In the laboratory, CoCO3 (R-3c, calcite type (cobalticalcite), 299 K) shows a density of 4.2159 g/cm³.
According to lab measurements, Sb (near STP) has a density of 6.685 g/cm³.
According to lab measurements, Ca6Al5Si2O16Cl3 (I-43d, wadalite, X-ray density) has a density of 3.06 g/cm³.
In the laboratory, SiC (F-43m, β, CVD material, approximate value) shows a density of 3.21 g/cm³.
In the laboratory, Mg(NH2)2 (298 K) shows a density of 1.39 g/cm³.
In the laboratory, HgO (Pnma, montroydite, calculated from X-ray cell) shows a density of 11.209 g/cm³.
In the laboratory, LiN3 (monoclinic) shows a density of 1.83 g/cm³.
In the laboratory, Eu5Pb3 (I4/mcm, W5Si3 type) shows a density of 8.35 g/cm³.
According to lab measurements, Re (923 K) has a density of 20.761 g/cm³.
According to lab measurements, Dy2(SO4)3(H2O)8 has a density of 3.12 g/cm³.
According to lab measurements, PtS2 (P-3m1) has a density of 7.83 g/cm³.
According to lab measurements, ZrSiO4 (tetragonal, 298 K) has a density of 4.7 g/cm³.
In the laboratory, RbCl (90 K) shows a density of 2.8572 g/cm³.
In the laboratory, MgSiO3 (enstatite, 298 K) shows a density of 3.198 g/cm³.
In the laboratory, NiFe1.03Ga0.242Al0.728O4 (Fd-3m, spinel) shows a density of 5.19 g/cm³.
According to lab measurements, NH4Ho(SO4)2(H2O)4 (298 K) has a density of 2.81 g/cm³.
In the laboratory, Al2O3 (sapphire, before irradiation, 298 K) shows a density of 3.983 g/cm³.
In the laboratory, NaNO3 (nitratite) shows a density of 2.266 g/cm³.
According to lab measurements, Rb2S (Fm-3m, C1) has a density of 2.912 g/cm³.
In the laboratory, Ca5(AsO4)3(OH) (johnbaumite, natural mineral) shows a density of 3.68 g/cm³.
In the laboratory, Cu (Fm-3m, fcc, 298 K) shows a density of 8.9 g/cm³.
In the laboratory, CaB3O3(OH)5(H2O)1 (P-1, meyerhofferite, measured specific gravity) shows a density of 2.12 g/cm³.
According to lab measurements, K2SeO4 (orthorhombic) has a density of 3.07 g/cm³.
According to lab measurements, KZr2(PO4)3 (directly measured density) has a density of 3.23 g/cm³.
According to lab measurements, Mg2TiO4 (Fd-3m, inverse spinel) has a density of 3.55 g/cm³.
In the laboratory, Mg (P63/mmc, hcp, 99.5% Mg, 291 K) shows a density of 1.738 g/cm³.
In the laboratory, BeB12 (P41212, tetragonal, 300 K) shows a density of 2.36 g/cm³.
In the laboratory, PbCu2(SeO3)3 (triclinic, calculated from X-ray cell) shows a density of 5.61 g/cm³.
According to lab measurements, K2CdSn2S6 (β, monoclinic, calculated from lattice parameters) has a density of 3.324 g/cm³.
According to lab measurements, Be3Al2Si6O18 (beryl, natural mineral, specific gravity) has a density of 2.7 g/cm³.
In the laboratory, LaFe0.99Zr0.01O3 (Pnma, powder, orthorhombic perovskite, X-ray density, 298 K) shows a density of 6.635 g/cm³.
According to lab measurements, CaC2 (given as specific gravity) has a density of 2.22 g/cm³.